Researchers measured Li (P63/mmc, hcp, low-temperature allotrope) and found that its unit cell is a = 3.11 Å.
Researchers measured CdF2 (Fm-3m, CaF2 type) and found that its unit cell is a = 5.41 Å.
Researchers measured CuSmPbS3 (orthorhombic) and found that its unit cell is a = 3.9 Å, b = 13.28 Å, c = 10.3 Å.
Researchers measured Ti (Im-3m, β, bcc, phase stable above 900 C) and found that its unit cell is a = 3.33 Å.
When Ba2RhUO6 (hexagonal ordered perovskite) is measured, the unit cell is a = 5.84 Å, c = 14.9 Å.
Researchers measured CuNaPO4 (β) and found that its unit cell is a = 6.944 Å, b = 8.851 Å, c = 5.014 Å.
When AuSn (hP4) is measured, the unit cell is a = 4.322 Å, c = 5.523 Å.
When KYbO2 (R-3m, α-NaFeO2 type) is measured, the unit cell is a = 3.39 Å, c = 18.4 Å.
When Ag3Hg (luanheite, hexagonal) is measured, the unit cell is a = 6.61 Å, c = 10.98 Å.
Researchers measured Os (hexagonal) and found that its unit cell is a = 2.75 Å, c = 4.319 Å.
Researchers measured Ce0.70B6 (Pm-3m, CaB6 type) and found that its unit cell is a = 4.141 Å.
Researchers measured AlAs (F-43m, zinc blende) and found that its unit cell is a = 5.639 Å.
When Tl2AgBi(NO2)6 (J2_1 or related) is measured, the unit cell is a = 11.06 Å.
Researchers measured Sm2Al0.9Si2.1O3.9N3.1 (M' phase, tetragonal) and found that its unit cell is a = 7.73 Å, c = 5.014 Å.
Researchers measured Mg2NF (I41/amd, powder, tetragonal) and found that its unit cell is a = 4.186 Å, c = 10.042 Å.
Researchers measured Li3Fe(MoO4)3 and found that its unit cell is a = 5.07 Å, b = 10.48 Å, c = 17.64 Å.